Cu (293 to 773 K) by measurement -> linear thermal expansion coefficient 18.3 10⁻⁶/K
SiC (293 to 373 K) by measurement -> linear thermal expansion coefficient 3 10⁻⁶/K
Al2TiO5 (polycrystal, 300 to 1000 K) by measurement -> linear thermal expansion coefficient 8.9 10⁻⁶/K
TaBe12 (ceramic, mean up to 1783 K) by measurement -> linear thermal expansion coefficient 15.2 10⁻⁶/K
GdTaO4 (fergusonite, along b) by measurement -> linear thermal expansion coefficient 12.12 10⁻⁶/K
PbS by measurement -> linear thermal expansion coefficient 19 10⁻⁶/K
Si (298 K) by measurement -> linear thermal expansion coefficient 2.58 10⁻⁶/K
EuB6 (mean from 293 K to between 773 and 1073 K, 293 K) by measurement -> linear thermal expansion coefficient 6.9 10⁻⁶/K
LiNbO3 (along c, 300 K) by measurement -> linear thermal expansion coefficient 4 10⁻⁶/K
LiSrGaF6 (Cr-doped, along c, 298 K) by measurement -> linear thermal expansion coefficient 0 10⁻⁶/K
ZnO (along c, 750 K) by measurement -> linear thermal expansion coefficient 4.9 10⁻⁶/K
ThO2 (ceramic, 560 to 1120 K) by measurement -> linear thermal expansion coefficient 9.9 10⁻⁶/K
Ge (99 K) by measurement -> linear thermal expansion coefficient 2.01 10⁻⁶/K
SiO2 (amorphous, silica glass) by measurement -> linear thermal expansion coefficient 0.62 10⁻⁶/K
Al2TiO5 (orthorhombic, along c, 293 to 1293 K) by measurement -> linear thermal expansion coefficient 21.8 10⁻⁶/K
Be (350 K) by measurement -> linear thermal expansion coefficient 13 10⁻⁶/K
Ti by measurement -> linear thermal expansion coefficient 9.5 10⁻⁶/K
Y2W3O12 (mean over range, average for anisotropic material, 15 to 1373 K) by measurement -> linear thermal expansion coefficient -7 10⁻⁶/K
LiTaO3 (Y axis, linear term of polynomial fit, 25 C reference, in the basal plane, 298 K) by measurement -> linear thermal expansion coefficient 15.4 10⁻⁶/K
SiO2 (quartz, mean over range including alpha-beta transition, 293 to 873 K) by measurement -> linear thermal expansion coefficient 23.7 10⁻⁶/K
U3Si2 (P4/mbm, β, D5a) by measurement -> linear thermal expansion coefficient 14.8 10⁻⁶/K
BaZr0.4Ce0.4Y0.2O3 (perovskite, oxygen-deficient (O3-delta), in air, 873 to 1173 K) by measurement -> linear thermal expansion coefficient 10.9 10⁻⁶/K
BeO (ceramic, 99.5% BeO, 423 to 673 K) by measurement -> linear thermal expansion coefficient 7.8 10⁻⁶/K
Ti (polycrystal, commercially pure, annealed, 294 to 811 K) by measurement -> linear thermal expansion coefficient 9 10⁻⁶/K